CdIn2Se2S2 is known to have a bandgap of 1.95 eV. The valence and conduction bands of CsCdYSe3 are separated by about 2.54 eV.